[measured] Cd3P2 (tetragonal): unit cell = a = 8.76 Å, c = 12.31 Å
[measured] CeFe2Co2Sb12 (Im-3, polycrystal, filled skutterudite, 298 K): unit cell = a = 9.091 Å
[measured] Tl4SnS4 (monoclinic): unit cell = b = 8.246 Å
[measured] ReO3 (Pm-3m, ReO3 type): unit cell = a = 3.73 Å
[measured] MgSiO3 (protoenstatite, orthorhombic): unit cell = a = 9.25 Å, b = 8.74 Å, c = 5.32 Å
[measured] KZnF3 (cubic perovskite, doubled cell, Z = 8): unit cell = a = 8.112 Å
[measured] VF4 (powder, hexagonal cell indexing): unit cell = a = 5.38 Å, c = 5.16 Å
[measured] NbOCl3 (tetragonal): unit cell = a = 10.87 Å, c = 3.96 Å
[measured] V1.94Cr0.06O3 (298 K): unit cell = a = 4.998 Å, c = 13.92 Å
[measured] TaSe2 (3R): unit cell = a = 3.437 Å
[measured] CsHf2(PO4)3 (hexagonal axes): unit cell = a = 8.54 Å, c = 24.81 Å
[measured] LiB3O5: unit cell = a = 8.446 Å, b = 7.38 Å, c = 5.147 Å
[measured] K(MoO)2(PO4)(P2O7) (triclinic cell): unit cell = a = 8.846 Å, b = 8.846 Å, c = 10.01 Å
[measured] CaPr0.5Nb0.5O3 (monoclinic perovskite): unit cell = a = 4.06 Å, b = 4.05 Å, c = 4.06 Å
[measured] InAlZnO4 (R-3m, (1,1)-type): unit cell = a = 3.309 Å, c = 26.33 Å
[measured] GeAs (I4mm, tetragonal high-pressure phase (distorted NaCl), quenched): unit cell = a = 3.715 Å, c = 5.832 Å
[measured] GaFeO3 (Ga(2-x)Fe(x)O3 with x about 1, orthorhombic): unit cell = a = 8.75 Å, b = 9.4 Å, c = 5.07 Å
[measured] Ho2Ge2O7 (P41212, powder, Er2Ge2O7 type): unit cell = a = 6.806 Å, c = 12.38 Å
[measured] ThN (Fm-3m, rocksalt): unit cell = a = 5.167 Å
[measured] Mn1.90Co0.10Sb (P4/nmm, Cu2Sb type, ferrimagnetic state at exchange inversion temperature, 63 K): unit cell = c = 6.465 Å
[measured] MgNH (P6/m): unit cell = a = 11.58 Å, c = 3.681 Å
[measured] Na9La(Ge2Se6)2 (monoclinic): unit cell = a = 7.973 Å, b = 12.335 Å, c = 7.112 Å
[measured] GdS (Fm-3m, NaCl type): unit cell = a = 5.566 Å
[measured] K3Cu(NO2)5: unit cell = a = 21.7 Å, b = 18.94 Å, c = 10.88 Å
[measured] HgBa2CaCu2O6 (film, Hg-1212, a-axis film on LaAlO3): unit cell = a = 3.86 Å
[measured] Fe3HoH3.6 (R-3m, Be3Nb type): unit cell = a = 5.316 Å, c = 26.39 Å
[measured] Ni13P3Sn8 (powder, T4, triclinic Ni13P3Sn8 type): unit cell = b = 21.356 Å
[measured] MgMn2O4 (tetragonally distorted spinel): unit cell = c = 9.28 Å
[measured] Ta2N (P-31m, trigonal): unit cell = a = 5.255 Å, c = 4.919 Å
[measured] LiFePO4(OH) (tavorite): unit cell = a = 5.35 Å, b = 7.291 Å, c = 5.117 Å
[measured] HoGaMnO4 (R-3m, (1,1)-type): unit cell = a = 3.491 Å, c = 25.14 Å
[measured] MnGeO3 (orthopyroxene (enstatite type)): unit cell = a = 19.245 Å